Experimental results

[lab-measured] Zn (polycrystal): shear modulus = 38.25 GPa
[lab-measured] Pd (Fm-3m, (111) face, fcc, single-crystal shear modulus for slip in the {111} plane, not polycrystal average): shear modulus = 35.9 GPa
[lab-measured] TiC (298 K): shear modulus = 193 GPa
[lab-measured] Sr3GaSb3: shear modulus = 22.3 GPa
[lab-measured] Al2BeO4 (chrysoberyl, isotropic average, 298 K): shear modulus = 160 GPa
[lab-measured] InSb (F-43m, zincblende, equals (C11-C12)/2): shear modulus = 15.1 GPa
[lab-measured] Se (gray): shear modulus = 6.46 GPa
[lab-measured] Pt (approximate, depends on sample preparation): shear modulus = 64 GPa
[lab-measured] BaO (Fm-3m, rock salt, adiabatic, Hill average of single-crystal constants, 298 K): shear modulus = 35.37 GPa
[lab-measured] Fe60Ni20B20 (amorphous, 298 K): shear modulus = 61 GPa
[lab-measured] BN (polycrystal, cubic, binderless sintered, grain size 2-12 um, 298 K): shear modulus = 405 GPa
[lab-measured] Be (P63/mmc, α (A3), 298 K): shear modulus = 156 GPa
[lab-measured] Zn (maximum over crystal directions): shear modulus = 49 GPa
[lab-measured] Ti (average of experimental values, 298 K): shear modulus = 41.22 GPa
[lab-measured] Zn (hcp, minimum over crystal directions): shear modulus = 27.3 GPa
[lab-measured] SiO2 (quartz): shear modulus = 45.6 GPa
[lab-measured] Au (polycrystal, polycrystalline average, 298 K): shear modulus = 28 GPa
[lab-measured] Ni (unmagnetised, hard, approximate value, 293 K): shear modulus = 83.9 GPa
[lab-measured] CsI (Pm-3m, polycrystal, CsCl structure, Voigt-Reuss-Hill average of single-crystal constants, 298 K): shear modulus = 7.1 GPa
[lab-measured] SiC (alpha, 293 K): shear modulus = 192 GPa
[lab-measured] W (isotropic-solid value): shear modulus = 160 GPa
[lab-measured] CoCrFeNi (polycrystal): shear modulus = 84 GPa
[lab-measured] Ti55C45 (polycrystal, hot-pressed, 208 nm grain size): shear modulus = 184 GPa
[lab-measured] PuO2 (Fm-3m, ceramic, fluorite, corrected to full density, 300 K): shear modulus = 94.4 GPa